Measured properties

[experimental] GdPt2: Curie temperature = 22 K
[experimental] Ba2Co2Fe12O22 (R-3m, Y-type hexaferrite): Curie temperature = 610 K
[experimental] BaIrO3 (5H, approximate; weak ferromagnet): Curie temperature = 50 K
[experimental] Ag5Cr3F14 (powder): Curie temperature = 14 K
[experimental] NpAl2 (Fd-3m, cubic Laves phase (MgCu2 type)): Curie temperature = 56 K
[experimental] Ho0.5Pr0.5Al2 (in 19 kOe field): Curie temperature = 40 K
[experimental] Rb2CrCl4: Curie temperature = 53 K
[experimental] Ge0.48Mn0.52 (amorphous, film): Curie temperature = 220 K